{"formula": "CuCrO2 (R-3m, powder, delafossite, 3rd-order Birch-Murnaghan fit, 298 K)", "source": "measured", "pressure derivative of the bulk modulus": 5.3}
{"formula": "CaMgSi2O6 (diopside)", "source": "measured", "pressure derivative of the bulk modulus": 6.2}
{"formula": "MgSiO3 (perovskite, adiabatic)", "source": "measured", "pressure derivative of the bulk modulus": 3.9}
{"formula": "SrO (adiabatic)", "source": "measured", "pressure derivative of the bulk modulus": 6}
{"formula": "TiO2 (P42/mnm, rutile, 298 K)", "source": "measured", "pressure derivative of the bulk modulus": 6.6}
{"formula": "SrTiO3 (powder, tausonite, bulk modulus fixed from ultrasonics)", "source": "measured", "pressure derivative of the bulk modulus": 5.3}
{"formula": "Au (isothermal, 298 K)", "source": "measured", "pressure derivative of the bulk modulus": 5.5}
{"formula": "LiF", "source": "measured", "pressure derivative of the bulk modulus": 5.4}
{"formula": "Li2S (Fm-3m, anti-CaF2 type)", "source": "measured", "pressure derivative of the bulk modulus": 2.1}
{"formula": "NaCl (halite)", "source": "measured", "pressure derivative of the bulk modulus": 4}
{"formula": "Fe3O4 (Fd-3m, magnetite, isothermal, natural crystal)", "source": "measured", "pressure derivative of the bulk modulus": 5.2}
{"formula": "Fe3C (Pnma, cohenite, isothermal, neon pressure medium to 32 GPa)", "source": "measured", "pressure derivative of the bulk modulus": 4.8}
{"formula": "KCl (195 K)", "source": "measured", "pressure derivative of the bulk modulus": 5.347}
{"formula": "NaBr (Fm-3m, rock salt, adiabatic modulus, 295 K)", "source": "measured", "pressure derivative of the bulk modulus": 5.29}
{"formula": "Ti (isothermal)", "source": "measured", "pressure derivative of the bulk modulus": 3.355}
{"formula": "BaO (adiabatic)", "source": "measured", "pressure derivative of the bulk modulus": 5.52}
{"formula": "FeO (magnesiowustite, isothermal)", "source": "measured", "pressure derivative of the bulk modulus": 4.9}
{"formula": "Mg0.88Fe0.12SiO3 (perovskite, isothermal, from equation-of-state fit to static compression data, 300 K)", "source": "measured", "pressure derivative of the bulk modulus": 3.9}
{"formula": "CsBr (300 K)", "source": "measured", "pressure derivative of the bulk modulus": 4.85}
{"formula": "OsN2", "source": "measured", "pressure derivative of the bulk modulus": 4.67}
{"formula": "Sn (Im-3m, bcc, high-pressure phase, extrapolated to zero pressure)", "source": "measured", "pressure derivative of the bulk modulus": 4.04}
{"formula": "UO2 (isothermal, 298 K)", "source": "measured", "pressure derivative of the bulk modulus": 7}
{"formula": "NiFe2O4 (trevorite)", "source": "measured", "pressure derivative of the bulk modulus": 4.41}
{"formula": "Mg2SiO4 (wadsleyite (β), hydrous, 0.73 wt% H2O; adiabatic, finite-strain fit to zero pressure, 300 K)", "source": "measured", "pressure derivative of the bulk modulus": 4.89}
{"formula": "TaN", "source": "measured", "pressure derivative of the bulk modulus": 4.7}
{"formula": "Ni3V2O8 (orthorhombic kagome staircase, third-order Birch-Murnaghan fit, 298 K)", "source": "measured", "pressure derivative of the bulk modulus": 4.4}
{"formula": "NaAlSi3O8 (albite)", "source": "measured", "pressure derivative of the bulk modulus": 5}
{"formula": "TaSb2 (monoclinic, third-order Birch-Murnaghan fit)", "source": "measured", "pressure derivative of the bulk modulus": 6}
{"formula": "ZnAl2O4 (Fd-3m, gahnite, isothermal, third-order Birch-Murnaghan)", "source": "measured", "pressure derivative of the bulk modulus": 4.9}
{"formula": "PON (cristobalite-type, rough Birch-Murnaghan fit to all P-V data, including above the 12-20 GPa transition, 298 K)", "source": "measured", "pressure derivative of the bulk modulus": 2.6}
{"formula": "Rb3C60 (cubic, 295 K)", "source": "measured", "pressure derivative of the bulk modulus": 3.9}
{"formula": "Fe0.94O", "source": "measured", "pressure derivative of the bulk modulus": 4.9}